Experiments find that Nd2O2S (approximate) has a melting point of 1990 °C.
Experiments find that Ba2PbO4 (congruent, in air, approximate) has a melting point of 1280 °C.
Experiments find that Tl (β) has a melting point of 304 °C.
Experiment gives LiBaF3 (incongruent) a melting point of 827 °C.
Experiment gives Fe2Cl6(H2O)12 (congruent) a melting point of 37 °C.
Experiment gives Co2SiO4 a melting point of 1420 °C.
Experiment gives Cu (99.9% purity brazing filler) a melting point of 1080 °C.
Experiment gives Al2O3 (corundum, 99% Al2O3) a melting point of 2050 °C.
Experiment gives GdC2 a melting point of 2260 °C.
Experiment gives Ga39Na22 (congruent) a melting point of 556 °C.
Experiments find that O2PtF6 (with some decomposition, sealed tube) has a melting point of 219 °C.
Experiment gives GaCl2 (orthorhombic) a melting point of 170 °C.